La (298 K) | measured | resistivity 56.8 μΩ cm
VC (cubic (A1)) | measured | resistivity 60 μΩ cm
Pt0.823Ru0.177 (10% Ru taken as weight percent, 293 K) | measured | resistivity 43 μΩ cm
Mg (77 K) | measured | resistivity 0.62 μΩ cm
In (conductivity, 298 K) | measured | resistivity 8.77 μΩ cm
TaC0.50 (β (hexagonal Ta2C)) | measured | resistivity 80.25 μΩ cm
Ga (orthorhombic, along b, 298 K) | measured | resistivity 8 μΩ cm
W (Im-3m, α (bcc, A2), 295 K) | measured | resistivity 5.33 μΩ cm
Cu (phonon part only, 298 K) | measured | resistivity 1.55 μΩ cm
Cu0.706Zn0.294 (70 wt% Cu, 273 K) | measured | resistivity 5.87 μΩ cm
ZrB (fcc) | measured | resistivity 30 μΩ cm
Au (conductivity) | measured | resistivity 2.33 μΩ cm
YB2 (probably sintered sample, 298 K) | measured | resistivity 39 μΩ cm
As (electrical conductivity) | measured | resistivity 33.3 μΩ cm
Cu3Pt (Fm-3m, disordered fcc (A1), phonon part only, residual resistivity subtracted, 298 K) | measured | resistivity 1.8 μΩ cm
As (291 K) | measured | resistivity 37.6 μΩ cm